Measurements on MnSeO4(H2O)2 (Pbca, orthorhombic) yield a density of 3.006 g/cm³.
Measurements on PbSO4 (II, 318 K) yield a density of 6.278 g/cm³.
By experiment, one obtains for Fe0.945O (wüstite, 298 K) a density of 5.745 g/cm³.
By experiment, one obtains for NaCa4Al3Si5O19 (sarcolite) a density of 2.92 g/cm³.
Measurements on H2O2 (solid) yield a density of 1.71 g/cm³.
By experiment, one obtains for EuCl2 (orthorhombic, 298 K) a density of 4.9 g/cm³.
Measurements on Bi2PdO4 (P4/ncc, tetragonal, Bi2CuO4 type, X-ray density) yield a density of 8.937 g/cm³.
Measurements on TiRh yield a density of 8.31 g/cm³.